Values from experiment

Hg3S2Cl2 (γ, orthorhombic) was studied experimentally, and its unit cell equals c = 9.349 Å.
Sn (I41/amd, β (tetragonal)) was studied experimentally, and its unit cell equals a = 5.84 Å, c = 3.15 Å.
B (tetragonal) was studied experimentally, and its unit cell equals a = 8.57 Å.
Ga14P14Pd72 (P4/mmm, powder, AsPd5Tl type) was studied experimentally, and its unit cell equals a = 3.871 Å, c = 6.735 Å.
As measured, PtTe2 (P-3m1, CdI2 type (C6)) is found to have a unit cell of a = 4.02 Å, c = 5.21 Å.
As measured, NaIn (Fd-3m, NaTl type, 300 K) is found to have a unit cell of a = 7.332 Å.
SmMnO3 (orthorhombic) was studied experimentally, and its unit cell equals a = 5.359 Å.
ZrP2O7 (cubic) was studied experimentally, and its unit cell equals a = 8.206 Å.
As measured, AgBiS2 (hexagonal) is found to have a unit cell of a = 4.07 Å, c = 19.06 Å.
As measured, Ni3S4 (Fd-3m, spinel) is found to have a unit cell of a = 9.476 Å.
Ag4Pd3Te4 (sopcheite, orthorhombic) was studied experimentally, and its unit cell equals a = 12.212 Å, b = 6.138 Å, c = 12.234 Å.
As measured, MgPtSb (F-43m, filled zincblende type) is found to have a unit cell of a = 6.263 Å.